Laboratory data

compound, source, thermal conductivity [W/(m K)]
"Y2.97Nd0.03Al5O12 (ceramic, 1.0 at% Nd:YAG, 298 K)", experimental, 9.23
"Ga2O3 (Mg-doped, 1473 K)", experimental, 8
"Sm2(Zr0.6Ce0.4)2O7 (ceramic, defect fluorite, average over temperature)", experimental, 1.62
"Si0.84H0.16 (amorphous, film, hydrogenated, sputtered, 0.2-1.5 um thick, 300 K)", experimental, 1.3